Values from experiment

ThS (for Th-S) | experimental | bond length 2.8 Å
K (Im-3m, bcc, for K-K, 78 K) | experimental | bond length 4.6 Å
InSe (for In-In) | experimental | bond length 2.8 Å
ZnCl2 (tetrahedral metal coordination, for Zn-Cl) | experimental | bond length 2.3 Å
Eu2O3 (for Eu-O) | experimental | bond length 2.3 Å
Ni2SiO4 (Pnma, olivine, mean Si-O distance, for Si-O, 297 K) | experimental | bond length 1.6 Å
Mg3Al2Si3O12 (Ia-3d, garnet, eight-fold site, shorter set of four, for Mg-O) | experimental | bond length 2.2 Å
KH2PO4 (ordered ferroelectric phase, for O-H, 77 K) | experimental | bond length 1.1 Å
Al2SiO5 (andalusite, mean over octahedral M1 site, for Al-O) | experimental | bond length 1.9 Å
FeCl2(H2O)2 (C2/m, shorter Fe-Cl bond, for Fe-Cl) | experimental | bond length 2.5 Å
PbCO3 (cerussite, mean over CO3 group, for C-O) | experimental | bond length 1.3 Å
U2AlCo3 (P63/mmc, MgZn2 type, for U-U) | experimental | bond length 3.1 Å